Experimental results

BAs (100 K) | lab-measured | unit cell a = 4.774 Å
CeNi4BH0.6 (P6/mmm, 298 K) | lab-measured | unit cell a = 5.127 Å, c = 6.839 Å
Rb2IN3 | lab-measured | unit cell a = 6.252 Å, c = 8.081 Å
La4Si2O7N2 | lab-measured | unit cell a = 8.036 Å, b = 10.992 Å, c = 11.109 Å
Co0.2Cd0.8Fe2O4 (Fd-3m, ceramic, cubic spinel, 298 K) | lab-measured | unit cell a = 8.61 Å
UGa2 (P6/mmm, powder, AlB2 type, synthesized by diffusion sintering, 298 K) | lab-measured | unit cell a = 4.21 Å, c = 4.019 Å
Ag2SrSiS4 (tetragonal) | lab-measured | unit cell a = 6.767 Å, c = 7.614 Å
Sn2P2Se6 | lab-measured | unit cell a = 6.816 Å, b = 7.726 Å, c = 9.644 Å